Values from experiment

In the laboratory, HgTe (F-43m, polycrystal, 4e+17 carriers per cm³, zincblende, Hall, 293 K) shows an electron mobility of 2 m²/(V s).
In the laboratory, InSb (2e+16 carriers per cm³, nearly intrinsic, 300 K) shows an electron mobility of 7.5 m²/(V s).
In the laboratory, Bi0.95Sb0.05 (1.2e+18 carriers per cm³, 0.01 at% Te doped, single-ellipsoid tensor component mu22, along bisectrix, 80 K) shows an electron mobility of 0.31 m²/(V s).
According to lab measurements, SiC (3C, 300 K) has an electron mobility of 0.08 m²/(V s).
According to lab measurements, ZnS (cubic, 298 K) has an electron mobility of 0.02 m²/(V s).
According to lab measurements, CdS (P63mc, wurtzite, highest reported value, Hall, 300 K) has an electron mobility of 0.04 m²/(V s).
According to lab measurements, Ge (Fd-3m, diamond, lattice mobility, 298 K) has an electron mobility of 0.38 m²/(V s).
According to lab measurements, Cd0.19Hg0.81Te (film, 1.5e+17 carriers per cm³, n-type, MBE at 110 C, annealed in Hg, Hall, 77 K) has an electron mobility of 2.4 m²/(V s).
According to lab measurements, Si (1e+17 carriers per cm³, n-type, As-doped, read from graph, 373 K) has an electron mobility of 0.04 m²/(V s).
In the laboratory, AlAs (300 K) shows an electron mobility of 0.02 m²/(V s).
In the laboratory, Bi (single-ellipsoid tensor component, tilt ignored, from galvanomagnetic data, along binary, 300 K) shows an electron mobility of 3.2 m²/(V s).
In the laboratory, CdSe (300 K) shows an electron mobility of 0.06 m²/(V s).
According to lab measurements, GaAs (highest observed, 77 K) has an electron mobility of 10 m²/(V s).
According to lab measurements, CdS has an electron mobility of 0.035 m²/(V s).
In the laboratory, C (diamond, intrinsic, 293 K) shows an electron mobility of 0.17 m²/(V s).
In the laboratory, InAs (F-43m, zincblende, 77 K) shows an electron mobility of 8 m²/(V s).
In the laboratory, InAs0.54Sb0.46 (polycrystal, n-type, 473 K) shows an electron mobility of 2.1 m²/(V s).
According to lab measurements, InSb (300 K) has an electron mobility of 10 m²/(V s).
In the laboratory, Bi2Te3 shows an electron mobility of 0.12 m²/(V s).
In the laboratory, ZnS (n-type, 300 K) shows an electron mobility of 0.01 m²/(V s).